Sr(Na0.5Os0.5)O3 (Fm-3m, (NH4)3FeF6 type) was studied experimentally, and its unit cell equals a = 8.13 Å.
As measured, Eu3O4 (CaFe2O4 type) is found to have a unit cell of a = 10.085 Å, b = 12.054 Å, c = 3.502 Å.